Reported measurements

[measured] Si: Vickers hardness = 9 GPa
[measured] MoSi2 (approximate): Vickers hardness = 9 GPa
[measured] Al2O3 (ceramic, α, sintered, nominally 99% alumina, 97.1% dense): Vickers hardness = 14.8 GPa
[measured] Ni2AlTi (Fm-3m, L2_1 Heusler, approximate value, 298 K): Vickers hardness = 5 GPa
[measured] Al2O3 (ceramic, 10 N load, about 5 um grains): Vickers hardness = 18.4 GPa
[measured] Si (298 K): Vickers hardness = 10.2 GPa
[measured] MgAl2O4 (ceramic, spinel): Vickers hardness = 15.2 GPa
[measured] Ti2AlC (ceramic, approximate, fully dense): Vickers hardness = 6 GPa
[measured] C (Fd-3m, diamond): Vickers hardness = 100 GPa
[measured] TiC (film, CVD coating on WC-6%Co, 50 g load, CH4 flow 140 cm3/min): Vickers hardness = 25.5 GPa
[measured] Ga2Te3 (α, 50 g load): Vickers hardness = 2.37 GPa
[measured] As2S3 (amorphous): Vickers hardness = 1.5 GPa
[measured] Co77.5Si12.5B10 (amorphous, metallic glass): Vickers hardness = 11.2 GPa
[measured] Ni: Vickers hardness = 0.65 GPa
[measured] GaAs (F-43m, sphalerite, 50 g load): Vickers hardness = 7.5 GPa
[measured] GaAs ((111) face, 0.5 N load, 30 s dwell, 298 K): Vickers hardness = 6.8 GPa
[measured] ZrO2 (ceramic, orthopedic-grade zirconia): Vickers hardness = 12 GPa
[measured] Mo ((111) face, bcc, Meyer hardness, 1.08 HV, load about 2 N): Vickers hardness = 1.998 GPa
[measured] Ni (Fm-3m, fcc, Meyer hardness, 1.08 HV): Vickers hardness = 0.648 GPa
[measured] Al2O3 (ceramic, >99.9% pure, density 3.96-3.98 g/cm3): Vickers hardness = 19.3 GPa
[measured] MgSiN2 (ceramic): Vickers hardness = 20.8 GPa
[measured] Tl: Vickers hardness = 0.029 GPa
[measured] BeO: Vickers hardness = 11.172 GPa
[measured] Al2O3 (ceramic, grain size 8 um, 98.7% dense, 9.8-200 N load): Vickers hardness = 14 GPa